formula & method & heat capacity [cal/(mol K)] \\
\hline
Cu2Sb & experiment & 18 \\
H3PO4 (298.16 K) & experiment & 25 \\
Sr(NO3)2 (mean over temperature range, 290 to 320 K) & experiment & 38 \\
MnF2 (298 K) & experiment & 16 \\